Measured properties

Experiment gives RbI a melting point of 920 K. Experiment gives Co2SiO4 (orthorhombic) a melting point of 1695 K. Experiments find that Cu9Gd2 (congruent) has a melting point of 1203 K. Experiment gives SeOBr2 a melting point of 314.7 K. Experiments find that H2 (solid, triple point, normal H2) has a melting point of 13.952 K. Experiment gives Cl2 (solid) a melting point of 172.12 K. Experiments find that CoSb2 (incongruent, peritectic decomposition) has a melting point of 1204 K. Experiment gives Au a melting point of 1340 K. Experiment gives Hg2Cl2 a melting point of 816 K. Experiments find that CNCl has a melting point of 266.3 K. Experiments find that Al6Si2O13 has a melting point of 2123 K. Experiment gives NbB (approximate) a melting point of 3172 K. Experiments find that N2 (β, hexagonal) has a melting point of 63.1 K. Experiment gives UO2 (stoichiometric) a melting point of 3120 K. Experiment gives Fe2O3 (rhombohedral) a melting point of 1838 K. Experiments find that Xe (fcc) has a melting point of 161.1 K.